compound, source, band gap [eV]
RbInSnSe4 (monoclinic), measured, 2.18
"PbS (Fm-3m, rock-salt, direct, 4 K)", measured, 0.29
"GaN (direct, 0 K)", measured, 3.3
"InP (direct, Γ valley)", measured, 1.35